## ZnS (β, cubic)
Experimental results
linear thermal expansion coefficient: 6.12 10⁻⁶/K

## AlN (ceramic, hot-pressed, 298 to 1273 K)
Experimental results
linear thermal expansion coefficient: 5.64 10⁻⁶/K

## Gd (P63/mmc, hcp)
Experimental results
linear thermal expansion coefficient: 9.4 10⁻⁶/K

## CdS (P63mc, wurtzite)
Experimental results
linear thermal expansion coefficient: 4.5 10⁻⁶/K

## TiC (cubic)
Experimental results
linear thermal expansion coefficient: 7.7 10⁻⁶/K

## Th (fcc, 294 K)
Experimental results
linear thermal expansion coefficient: 12.3 10⁻⁶/K

## Ti2AlN (hexagonal H phase, along c)
Experimental results
linear thermal expansion coefficient: 9.3 10⁻⁶/K

## Ni (99.98% Ni commercial grade, 273 to 373 K)
Experimental results
linear thermal expansion coefficient: 13.3 10⁻⁶/K

## ZnTe (F-43m, zincblende, 300 K)
Experimental results
linear thermal expansion coefficient: 8.5 10⁻⁶/K

## GdScO3 (orthorhombic perovskite)
Experimental results
linear thermal expansion coefficient: 10.9 10⁻⁶/K

## SiC (ceramic, pressureless sintered, 293 to 1273 K)
Experimental results
linear thermal expansion coefficient: 4.7 10⁻⁶/K

## ZnS (ceramic, 303 to 873 K)
Experimental results
linear thermal expansion coefficient: 7.9 10⁻⁶/K